formula & method & density [g/cm³] \\
\hline
MnSiO3 (rhodonite, natural gem crystals, specific gravity) & experiment & 3.6 \\
Ca2Al2SiO7 (gehlenite, specific gravity) & experiment & 3 \\
KAg(NO3)2 & experiment & 3.2 \\
Ge9Sn3Sb2Te15 (cubic, quenched metastable high-temperature phase) & experiment & 6.3 \\
AlBr3 (monoclinic, 298 K) & experiment & 3.2 \\
Pb(PO3)2 (amorphous, melt-quenched glass) & experiment & 5 \\
Li(Ni0.3333Mn0.3333Co0.3333)O2 & experiment & 4.8 \\
RuAs2 (Pnnm, loellingite, 298 K) & experiment & 8.4 \\
MgSO4(MgO)5(H2O)8 & experiment & 2.3 \\
K2Mg(NH2)4 (orthorhombic, X-ray density) & experiment & 1.6 \\
Na2Si2O5 (high-temperature form) & experiment & 2.5 \\
Sn7Sb2Te10 (cubic, quenched metastable high-temperature phase) & experiment & 6.4 \\